AgGaSiSe4
Band gap: 2.63 eV

AgLu(MoO4)2
Band gap: 3.08 eV